Values from experiment

Experiment gives Si (light holes, 4 K) a hole mass of 0.15 m_e.
Experiments find that Si (Fd-3m, diamond, average, heavy holes) has a hole mass of 0.537 m_e.
Experiments find that Ge (field along [111], heavy holes, 1.5 K) has a hole mass of 0.364 m_e.
Experiments find that HgTe has a hole mass of 0.32 m_e.
Experiment gives PbSe a hole mass of 0.31 m_e.
Experiment gives ZnSiP2 a hole mass of 0.4 m_e.
Experiments find that ZnSe (light holes, 298 K) has a hole mass of 0.15 m_e.
Experiment gives C (Fd-3m, diamond, 298 K) a hole mass of 0.75 m_e.